As measured, CuFeS2 (I-42d, chalcopyrite) is found to have a unit cell of a = 5.299 Å, c = 10.434 Å.
USbS (P4/nmm, ZrSiS type) was studied experimentally, and its unit cell equals a = 3.937 Å, c = 8.53 Å.
Cs2Mn(SO4)2(H2O)6 (Tutton salt) was studied experimentally, and its unit cell equals a = 9.425 Å, b = 12.976 Å, c = 6.389 Å.
As measured, YB12 (cubic) is found to have a unit cell of a = 7.5 Å.
As measured, (NH4)3VF6 (J2_1 or related cubic structure) is found to have a unit cell of a = 9.06 Å.
Tl2Ba2CaCu2O8 was studied experimentally, and its unit cell equals c = 29.3 Å.
As measured, Ca3SiO5 (R3m, R) is found to have a unit cell of a = 7.057 Å, c = 24.974 Å.
MoC0.67 (P-6m2, Bh (WC)) was studied experimentally, and its unit cell equals a = 2.898 Å, c = 2.809 Å.
As measured, Cu2SiS3 (tetragonal) is found to have a unit cell of a = 5.29 Å, c = 10.015 Å.
ThSe2 (PbCl2 type, Pmnb setting) was studied experimentally, and its unit cell equals c = 9.085 Å.
FeV (σ, tP30) was studied experimentally, and its unit cell equals a = 8.95 Å.
PbK2(SO4)2 was studied experimentally, and its unit cell equals a = 5.54 Å, c = 20.69 Å.